Table 7. Energy gap of some solids
Material	E_g (eV)
TiO2 (rutile)	3.0
Ti2InN	0